As measured, CuF2(H2O)2 (298 K) is found to have a unit cell of a = 6.42 Å, b = 7.4 Å, c = 3.3 Å.